Laboratory data

| composition | melting point [°C], measured |
|---|---|
| TaNi3 | 1540 |
| AsCl3 | -18 |
| YS | 2060 |
| CdTl2SnSe4 (incongruent) | 587 |
| LiGd(SO4)2 (incongruent) | 788 |
| AgSbTe2 (rhombohedral) | 557 |
| LiNH2 | 373 |
| N2O5 (solid) | 41 |
| EuAlF5 | 845 |
| Ge2Sb2Te5 (congruent) | 630 |
| S (monoclinic) | 115 |
| Na6Pb3(PS4)4 (β, cubic, approximate) | 580 |
| KCl (Fm-3m, NaCl type) | 776 |
| TlNO3 | 208 |
| CdI2 (hexagonal) | 385 |
| Rh | 2000 |
| LaCl3 | 857 |
| Ag (commercial purity) | 960 |
| MoNi (incongruent (peritectic)) | 1340 |
| ScF3 (cubic) | 1550 |
| UO2(ClO4)2(H2O)6 | 90 |
| PCl2(NCS) | -76 |
| CoGa (incongruent) | 1210 |
| Fe (approximate) | 1540 |